Laboratory data

| formula | density [g/cm³], experimental |
|---|---|
| WO3 (amorphous, film, anodic oxide) | 6.5 |